Reported measurements

| composition | Vickers hardness [kgf/mm²], measured |
|---|---|
| Mo0.9669Ir0.0331 (77 K) | 567 |
| Al (99.5% purity, annealed) | 20 |
| HfC (Fm-3m, rock-salt) | 2913 |
| Cu0.67Ni0.33 (polycrystal, cube-textured tape annealed at 1000 C, HV0.2) | 67.7 |
| Cu6Hg3Sb4S12 (gruzdevite, 30 g load) | 295 |
| Cr7C3 (complex hexagonal, microhardness, 50 g load) | 2100 |
| ZrC | 2509 |
| Gd (polycrystal, α, as cast, 298 K) | 52 |
| SiO2 (amorphous, silica glass) | 710 |
| Si3N4 (ceramic, commercial dense grade) | 1600 |
| V (99.95% pure, iodide-process) | 55 |
| Ta0.2W0.8 (polycrystal, powder metallurgy, read from smoothed curve) | 525 |
| W40Re40B20 (amorphous) | 2400 |
| AuAgTe4 (sylvanite, natural mineral, mean) | 110 |
| ZrSiO4 (873 K) | 290 |
| TiB2 (ceramic, approximate value) | 2500 |
| Nb2C | 2100 |
| Ta (polycrystal, 298 K) | 150 |
| Cu (polycrystal, Cu section of composite wire, heat-treated at 720-740 C, approximate, 298 K) | 60 |
| FeAl3 | 730 |
| SiC (ceramic, α, pressureless-sintered dense commercial ceramic) | 2800 |
| Al2O3 (ceramic, commercial sintered ceramic) | 1700 |
| Pt0.9324Mn0.0676 (polycrystal, solution treated and water quenched) | 102 |
| CuAl2 | 324 |
| CoO (Fm-3m, NaCl type) | 315 |
| Gd (hcp, 10 kg load) | 42 |
| MnAl4 | 740 |
| Al (unstrained surface) | 30 |
| SiO2 (amorphous, fused silica, HV0.1 (0.1 kgf load)) | 700 |
| LiF (Fm-3m, NaCl structure, 77 K) | 280 |
| Ni (film, nanocrystalline, electrodeposited) | 572 |
| Pt0.697Ir0.303 (polycrystal, annealed, typical value, composition converted from wt%) | 280 |